Sb5O7I's band gap is about 3.3 eV.

GaSb exhibits a band gap of 0.7 eV.

PtSb2 (E_g = 0.1 eV) is a narrow-gap material.

Sr3AlSb3 (E_g = 0.7 eV) is a semiconductor.